As measured, BaTiO3 (perovskite, 1370 K) is found to have an electron mobility of 0.1 cm²/(V s).

Si (film, n-type polycrystalline film, rapid thermal annealed, Hall) was studied experimentally, and its electron mobility equals 18 cm²/(V s).

As measured, PbSe (Fm-3m, halite, 298 K) is found to have an electron mobility of 1000 cm²/(V s).

GaAs (film, 1.7e+15 carriers per cm³, 1.7 um thick layer, Hall, 70 K) was studied experimentally, and its electron mobility equals 48200 cm²/(V s).

InP (film, 1.3e+15 carriers per cm³, MOVPE layer grown on GaAs, 77 K) was studied experimentally, and its electron mobility equals 15000 cm²/(V s).

As measured, Ga2O3 (4.8e+17 carriers per cm³, β, optical mobility from plasma broadening, taking m*=0.28; n-type, unintentionally doped, along a) is found to have an electron mobility of 24 cm²/(V s).

Ga2O3 (R-3c, film, α, corundum, n-type, Sn-doped, heteroepitaxial on sapphire with buffer layer, dislocation-limited, Hall) was studied experimentally, and its electron mobility equals 24 cm²/(V s).

As measured, Al0.09Ga0.91N (5e+18 carriers per cm³, n-type, Hall, 298 K) is found to have an electron mobility of 35 cm²/(V s).